compound	melting point (lab-measured) [°C]
MgO (periclase)	2940